Laboratory data

Experiment gives Ti (enthalpy of atomisation) a cohesive energy of 473.63 kJ/mol.
Experiments find that Te (sublimation enthalpy to atoms) has a cohesive energy of 196.6 kJ/mol.
Experiment gives Sn (enthalpy of atomization at 298 K, from standard state, 298 K) a cohesive energy of 302.1 kJ/mol.
Experiments find that Au (sublimation enthalpy to atoms) has a cohesive energy of 368.2 kJ/mol.
Experiment gives Te (enthalpy of atomisation at 298 K, 298 K) a cohesive energy of 215.6 kJ/mol.
Experiment gives Fe (heat of sublimation) a cohesive energy of 400 kJ/mol.
Experiments find that Y (enthalpy of atomisation at 298 K, not 0 K, 298 K) has a cohesive energy of 424.7 kJ/mol.
Experiments find that Mo (Im-3m, bcc, sublimation enthalpy at 298 K, 298 K) has a cohesive energy of 658.1 kJ/mol.
Experiment gives Nb (enthalpy of atomization at 298 K, 298 K) a cohesive energy of 774 kJ/mol.
Experiment gives Cu (enthalpy of atomization from standard state, 298 K) a cohesive energy of 338 kJ/mol.
Experiments find that Li (atomisation enthalpy at 298 K, from standard state, 298 K) has a cohesive energy of 160.7 kJ/mol.
Experiment gives Al (atomization enthalpy of standard state, 298 K) a cohesive energy of 329.7 kJ/mol.
Experiments find that Si (enthalpy of sublimation) has a cohesive energy of 450 kJ/mol.
Experiments find that La (atomisation enthalpy at 298.15 K, 298 K) has a cohesive energy of 431 kJ/mol.
Experiments find that Re (atomisation enthalpy at 298 K, from standard state, 298 K) has a cohesive energy of 783 kJ/mol.
Experiment gives Rb (heat of atomization at 25 C, 298 K) a cohesive energy of 82 kJ/mol.